Experiment gives ZrCl4 (under 25 standard pressures, sublimes at 1 atm) a melting point of 437 °C.

Experiment gives AgSbTe2 (Fm-3m, rock-salt) a melting point of 555 °C.

Experiment gives Hg2Br2 a melting point of 405 °C.

Experiment gives Al2O3 (α, corundum) a melting point of 2015 °C.

Experiment gives RbCl (cubic) a melting point of 714 °C.

Experiment gives CaAl12O19 a melting point of 1903 °C.

Experiments find that YCo5 (incongruent, peritectic temperature) has a melting point of 1352 °C.

Experiment gives RbN3 a melting point of 317 °C.